Experimental results

MgAl2O4 (spinel) was studied experimentally, and its longitudinal speed of sound equals 9.94 km/s.
As measured, CaCO3 (calcite, mean value for mineral) is found to have a longitudinal speed of sound of 6.6 km/s.
TeO2 (tetragonal, along c) was studied experimentally, and its longitudinal speed of sound equals 4.26 km/s.
As measured, MgSiO3 (enstatite, isotropic average from elastic moduli, 298 K) is found to have a longitudinal speed of sound of 8.06 km/s.
CaTiO3 (polycrystal, orthorhombic) was studied experimentally, and its longitudinal speed of sound equals 8.84 km/s.
Ba8Al15Si31 (clathrate, sample A, 298 K) was studied experimentally, and its longitudinal speed of sound equals 6.04 km/s.
PbMoO4 (along [100]) was studied experimentally, and its longitudinal speed of sound equals 3.98 km/s.
Al2O3 (R-3c, α, along [001]) was studied experimentally, and its longitudinal speed of sound equals 11.15 km/s.
As measured, BaSO4 (barite, isotropic polycrystalline average) is found to have a longitudinal speed of sound of 4.37 km/s.
As measured, SiO2 (α-quartz, along [110], 298 K) is found to have a longitudinal speed of sound of 5.88 km/s.
U was studied experimentally, and its longitudinal speed of sound equals 3.38 km/s.
ZnO (film, hexagonal, Z-cut single-crystal film, constant D (stiffened), along c) was studied experimentally, and its longitudinal speed of sound equals 6.33 km/s.
As measured, NaAlSi3O8 (albite, mean value for mineral) is found to have a longitudinal speed of sound of 6.06 km/s.
AlN (ceramic, average over several tests) was studied experimentally, and its longitudinal speed of sound equals 10.79 km/s.
As measured, KAlSi3O8 (microcline) is found to have a longitudinal speed of sound of 5.7 km/s.
As measured, MgAl7O11.5 (Fd-3m, spinel, along [001]) is found to have a longitudinal speed of sound of 9.1 km/s.